Q: What formation enthalpy has been measured for RbBr (cubic, 298 K)?
A: -394.6 kJ/mol.

Q: What formation enthalpy has been measured for GdOCl (298 K)?
A: -979 kJ/mol.

Q: What formation enthalpy has been measured for BaCN2?
A: -266.9 kJ/mol.

Task: give the experimental result for PbO (red, tetragonal, 298 K).
Answer: formation enthalpy -219 kJ/mol

Q: What formation enthalpy has been measured for LaH2 (cubic, 298 K)?
A: -201.3 kJ/mol.

Q: What formation enthalpy has been measured for P (red, V, 298 K)?
A: -17.46 kJ/mol.

Q: What formation enthalpy has been measured for YbC2?
A: -76.5 kJ/mol.

Task: give the experimental result for MoSi2 (I4/mmm, tetragonal, 298 K).
Answer: formation enthalpy -134 kJ/mol

Q: What formation enthalpy has been measured for CuF2 (298 K)?
A: -540 kJ/mol.

Task: give the experimental result for FeO (298 K).
Answer: formation enthalpy -259.6 kJ/mol

Q: What formation enthalpy has been measured for (NH4)2SO4 (298 K)?
A: -1178 kJ/mol.

Task: give the experimental result for NiS (298 K).
Answer: formation enthalpy -94 kJ/mol

Q: What formation enthalpy has been measured for As2Se3 (298.15 K)?
A: -86.1 kJ/mol.

Q: What formation enthalpy has been measured for Be3N2 (cubic, 298.15 K)?
A: -588.27 kJ/mol.

Q: What formation enthalpy has been measured for HoH2?
A: -226 kJ/mol.

Task: give the experimental result for TiB2 (298 K).
Answer: formation enthalpy -292.9 kJ/mol

Q: What formation enthalpy has been measured for NaBr?
A: -363.1 kJ/mol.

Task: give the experimental result for Nb2N (298 K).
Answer: formation enthalpy -252.7 kJ/mol

Task: give the experimental result for Ta2H (298 K).
Answer: formation enthalpy -32.6 kJ/mol

Task: give the experimental result for AlCo.
Answer: formation enthalpy -113 kJ/mol

Task: give the experimental result for Pt(NH3)2Cl2 (trans isomer, 298 K).
Answer: formation enthalpy -480.3 kJ/mol

Task: give the experimental result for Cs2NaNpCl6 (298.15 K).
Answer: formation enthalpy -2217.2 kJ/mol

Q: What formation enthalpy has been measured for GdC2 (298 K)?
A: -88 kJ/mol.

Q: What formation enthalpy has been measured for SnBr2 (298 K)?
A: -256.9 kJ/mol.